Measured properties

When LiNbO3 (100 K) is measured, the thermal conductivity is 0.126 W/(cm K).
Researchers measured C (Fd-3m, diamond, isotopically enriched type IIA, 0.1% 13C, from measured diffusivity, 298 K) and found that its thermal conductivity is 33.2 W/(cm K).